{"formula": "Fe0.8185Mn0.1815 (polycrystal, for Mn, 983 to 1573 K)", "source": "experimental", "activation energy of diffusion [kJ/mol]": 262}
{"formula": "Fe0.954Ti0.046 (for Fe, 1273 to 1673 K)", "source": "experimental", "activation energy of diffusion [kJ/mol]": 205}
{"formula": "Pu (δ, interdiffusion, 3-7.9 at.% Ga, for Ga, 623 to 790 K)", "source": "experimental", "activation energy of diffusion [kJ/mol]": 156}
{"formula": "Fe0.841Cr0.159 (for Cr)", "source": "experimental", "activation energy of diffusion [kJ/mol]": 238}